GdCo11.5Fe0.5B6 by measurement -> Curie temperature 155 K
La0.5Ca0.5MnO3 (ferromagnetic phase above a lower antiferromagnetic transition) by measurement -> Curie temperature 225 K
ZrZn2 (polycrystal, approximate, annealed sputtered material, possible ZrZn3 second phase) by measurement -> Curie temperature 25 K
NdV2Al20 by measurement -> Curie temperature 1.8 K
Y3Fe62B14 by measurement -> Curie temperature 510 K
ErAl2 (Fd-3m, MgCu2 type) by measurement -> Curie temperature 13 K
URu1.2Re0.8Si2 (I4/mmm, ThCr2Si2 type, approximate) by measurement -> Curie temperature 30 K
YCo11Ti by measurement -> Curie temperature 940 K
Cu2FeO3F by measurement -> Curie temperature 658 K
CuFe2O4 by measurement -> Curie temperature 768 K
Ni3Al by measurement -> Curie temperature 41 K
GdFe2H4 (nominal hydrogen content) by measurement -> Curie temperature 388 K
Eu8Ga15Ge29.5 (Pm-3n, type-I clathrate) by measurement -> Curie temperature 36 K
Nd0.7Sr0.3MnO3 (film, 18O isotope exchanged) by measurement -> Curie temperature 186 K
Sr2FeMoO6 (I4/m, polycrystal, tetragonal double perovskite) by measurement -> Curie temperature 419 K
Pm (P63/mmc, polycrystal, dhcp, approximate, 147Pm containing about 2% 147Sm) by measurement -> Curie temperature 98 K
EuO by measurement -> Curie temperature 70 K
Ni50Mn37In2.6Sn10.4 (martensite, martensite phase, approximate) by measurement -> Curie temperature 185 K
Er by measurement -> Curie temperature 18 K
Sr2CrReO6 by measurement -> Curie temperature 620 K
TbFe11Ti (I4/mmm, ThMn12 type) by measurement -> Curie temperature 554 K
Tb0.4Gd0.6Al2 (in a field of 19 kOe) by measurement -> Curie temperature 146 K
SmNi4B by measurement -> Curie temperature 39 K
Pr2Fe14B by measurement -> Curie temperature 565 K